## Hg0.61Cd0.39Te (F-43m, film, zincblende, HgTe-like mode, p-type, 4.2 to 50 K)
Measured results
zone-centre TO phonon: 124 cm⁻¹

## ZnTe (cubic)
Measured results
zone-centre TO phonon: 179 cm⁻¹

## In0.75Ga0.25As (F-43m, polycrystal, zincblende, GaAs-type mode, 298 K)
Measured results
zone-centre TO phonon: 248 cm⁻¹

## SrCl2 (Fm-3m, fluorite, 298 K)
Measured results
zone-centre TO phonon: 148 cm⁻¹